Values from experiment

By experiment, one obtains for SiO2 (amorphous, vitreous silica, low water content) a density of 2.2 g/cm³.

By experiment, one obtains for Li (195 K) a density of 0.5398 g/cm³.

By experiment, one obtains for S (α) a density of 2.074 g/cm³.

By experiment, one obtains for Bi2Te3 (tellurobismuthite) a density of 7.642 g/cm³.